Measured properties

When CoO (face centered cubic) is measured, the Néel temperature is 17.85 °C.
Researchers measured Dy and found that its Néel temperature is -97 °C.
When Sr4Fe6O13 is measured, the Néel temperature is 145 °C.
When BiFeO3 is measured, the Néel temperature is 370 °C.